In the laboratory, V (L3, for V) shows a core-level binding energy of 513 eV. According to lab measurements, SiC (P63mc, (0001) face, 6H, Si 2p, relative to valence band maximum, not Fermi level, for Si) has a core-level binding energy of 99.1 eV. According to lab measurements, Na (2p, for Na) has a core-level binding energy of 30.6 eV. According to lab measurements, Al2O3 (2p, for Al) has a core-level binding energy of 74.6 eV. According to lab measurements, Sm0.05Sr0.95TiO3 (powder, perovskite, 1s, lattice oxygen component, C 1s at 284.6 eV, oxygen-deficient, for O) has a core-level binding energy of 529.7 eV. According to lab measurements, WC (film, 1s, carbidic carbon, CVD film, for C) has a core-level binding energy of 283.7 eV. In the laboratory, LaTi0.4Cu0.6O3 (perovskite, O 1s, spent catalyst after H2 reduction and CO hydrogenation, for O) shows a core-level binding energy of 529.9 eV. According to lab measurements, SrO (1s, approximate, C 1s = 284.6 eV reference, for O) has a core-level binding energy of 529 eV. According to lab measurements, NiAl2O4 (2p3/2, for Ni) has a core-level binding energy of 857 eV. In the laboratory, CaO (O 1s, for O) shows a core-level binding energy of 528.5 eV. In the laboratory, RbI (3d3/2, for I) shows a core-level binding energy of 630.1 eV. According to lab measurements, LiNi0.33Co0.33Mn0.33O2 (R-3m, powder, α-NaFeO2 type, 2p3/2, for Ni) has a core-level binding energy of 854.6 eV. According to lab measurements, Yb (4d3/2, for Yb) has a core-level binding energy of 191.5 eV. According to lab measurements, Ag (3d5/2, bulk metal, for Ag) has a core-level binding energy of 368.2 eV. According to lab measurements, Cu2O (2p3/2, C1s at 285.0 eV, for Cu) has a core-level binding energy of 932.6 eV. In the laboratory, SnO2 (P42/mnm, film, rutile, 3d3/2, Y dopant in SnO2 nanosheet film, for Y) shows a core-level binding energy of 158.58 eV.